Measured properties

compound, source, thermal conductivity [W/(m K)]
W (bcc), measured, 168